Laboratory data

In the laboratory, MgCl2(H2O)4 (298 K) shows a standard entropy of 263.9 J/(mol K). According to lab measurements, K2Cr2O7 (298 K) has a standard entropy of 289 J/(mol K). In the laboratory, Ag2S (beta) shows a standard entropy of 150.62 J/(mol K). According to lab measurements, CsCl (α, cubic) has a standard entropy of 101 J/(mol K). In the laboratory, RbCl (cubic, 298 K) shows a standard entropy of 96 J/(mol K). According to lab measurements, WO3 (298 K) has a standard entropy of 75.9 J/(mol K). In the laboratory, TiO2 (298 K) shows a standard entropy of 50.6 J/(mol K). In the laboratory, CaSiO3 (wollastonite, assessed for consistency with phase equilibria, 298 K) shows a standard entropy of 81.81 J/(mol K). According to lab measurements, Sr(NO3)2 (298 K) has a standard entropy of 198.3 J/(mol K). According to lab measurements, MgO (periclase, 298 K) has a standard entropy of 26.8 J/(mol K). In the laboratory, Ca6Si6O17(OH)2 (xonotlite, 298 K) shows a standard entropy of 507.5 J/(mol K). According to lab measurements, Na3VO4 (298 K) has a standard entropy of 189.5 J/(mol K).